By experiment, one obtains for LiAlSiO4 (hexagonal, a = 5.27 Å cell) a density of 2.35 g/cm³.

By experiment, one obtains for SnTe (Fm-3m, β, cubic) a density of 6.445 g/cm³.

Measurements on Zn0.5Mn0.5Se (P63mc, wurtzite, X-ray density) yield a density of 4.7869 g/cm³.

Measurements on Si3N4 (ceramic, hot-pressed, nonporous, with 1 to 5% MgO additive) yield a density of 3.19 g/cm³.

Measurements on H2O (ice Ih (hexagonal)) yield a density of 0.92 g/cm³.

Measurements on Fe2La2S5 (Cmc21, directly measured density) yield a density of 4.76 g/cm³.

Measurements on Fe3(OH)6Fe2Al(Si3AlO10)(OH)2 (chamosite) yield a density of 3.2 g/cm³.

By experiment, one obtains for La4InSbSe9 (tetragonal, X-ray density) a density of 5.971 g/cm³.

By experiment, one obtains for CuI (778 K) a density of 5.416 g/cm³.

By experiment, one obtains for Mn2SiO4 (293 K) a density of 4.1 g/cm³.

By experiment, one obtains for (NaAlSiO4)6(SiO2)1.08(Na2O)0.57(H2O)4.05 (P3, powder, cancrinite, directly measured density) a density of 2.32 g/cm³.

By experiment, one obtains for Al (commercial purity, 99.0% Al) a density of 2.7 g/cm³.

Measurements on Fe (623 K) yield a density of 7.7618 g/cm³.

By experiment, one obtains for Mn4Zn3(CO3)2(OH)10 (C2/c, loseyite) a density of 3.27 g/cm³.

By experiment, one obtains for MoC a density of 9.2 g/cm³.

By experiment, one obtains for OsB1.1 (hexagonal, theoretical density from lattice) a density of 16.32 g/cm³.

By experiment, one obtains for AlBr3 (298 K) a density of 3.29 g/cm³.

By experiment, one obtains for Sr(ClO3)2 (293 K) a density of 3.152 g/cm³.

Measurements on Ti4O7 (triclinic) yield a density of 4.32 g/cm³.

Measurements on KNO3 (niter, orthorhombic, given as specific gravity) yield a density of 2.109 g/cm³.

By experiment, one obtains for ThO2 (theoretical (fully dense)) a density of 9.86 g/cm³.

Measurements on LiGaO2 (orthorhombic, class 2mm) yield a density of 4.19 g/cm³.

Measurements on Cu2CoSiSe4 (orthorhombic, calculated from X-ray cell) yield a density of 5.32 g/cm³.

Measurements on Pb6Sb14S27 (zinckenite) yield a density of 5.3 g/cm³.